Reported measurements

As measured, Be (in tension) is found to have a Young's modulus of 303 GPa.
Cu (80 K) was studied experimentally, and its Young's modulus equals 137.5 GPa.